Laboratory data

Mn2VAl (Fm-3m, L2_1) | measured | unit cell a = 5.932 Å